Experimental results

Researchers measured BP and found that its density is 2.89 g/cm³.
Researchers measured KAl3(SO4)2(OH)6 (alunite, typical average for mineral) and found that its density is 2.75 g/cm³.